Reported measurements

| composition | unit cell, lab-measured |
|---|---|
| TaSiAs (P4/nmm, tetragonal) | a = 3.499 Å, c = 7.857 Å |
| Na3AlP8O23 (P4132) | a = 11.87 Å |
| TiCl3 (P3112, hexagonal P3_112) | a = 6.14 Å, c = 17.4 Å |
| Na2ZrSi3O9(H2O)3 (R32, hilairite) | a = 10.556 Å, c = 15.855 Å |
| Y0.96Pr0.04Ba2Cu3O7 (polycrystal, oxygen content 7-δ) | a = 3.82 Å, b = 3.889 Å, c = 11.67 Å |
| Fe1.5Ni1.05Te2 (R3m, high-temperature rhombohedral (Fe,Ni)3Te2(h)) | a = 3.976 Å, c = 20.39 Å |
| CuCl (γ, cubic) | a = 5.41 Å |
| LaMg3 (cubic) | a = 7.495 Å |
| CeTbPbSi2S8 (trigonal) | a = 8.917 Å, c = 26.385 Å |
| Mg2(B6O7(OH)6)2(H2O)9 (R-3c, macallisterite) | a = 11.549 Å, c = 35.567 Å |
| Ag2Ga2SiSe6 (α, tetragonal) | a = 5.902 Å, c = 10.411 Å |
| AlPO4 (P3121, α) | a = 4.94 Å, c = 10.95 Å |